In the laboratory, Si (film, polycrystalline silicon) shows a thermal conductivity of 0.34 W/(cm K).
According to lab measurements, ThO2 (1000 K) has a thermal conductivity of 0.03 W/(cm K).
According to lab measurements, Si (1e+17 carriers per cm³, doped at about 1e17 cm-3, 300 K) has a thermal conductivity of 1.5 W/(cm K).
In the laboratory, Nb (1400 K) shows a thermal conductivity of 0.705 W/(cm K).
According to lab measurements, TaC (Fm-3m, fcc B1, 298 K) has a thermal conductivity of 0.22 W/(cm K).
According to lab measurements, GaN (film, 1.6e+17 carriers per cm³, n-type, HVPE film on sapphire, 300 K) has a thermal conductivity of 1.65 W/(cm K).
In the laboratory, Ge (high purity, 1000 K) shows a thermal conductivity of 0.171 W/(cm K).
In the laboratory, C (Fd-3m, diamond, type IIb, 150 K) shows a thermal conductivity of 32.5 W/(cm K).